Lu0.7Ca0.3Ba2Cu3O6.25 (powder, tetragonal, argon annealed) was studied experimentally, and its superconducting temperature equals 58 K.